Experimental results

Measurements on Ne (Fm-3m, fcc, 24.3 K) yield an elastic constant C44 of 0.595 GPa.